Measured properties

composition & method & mean surface energy [J/m²] \\
\hline
LiF (78 K) & experiment & 0.34 \\
Zr & experiment & 1.9 \\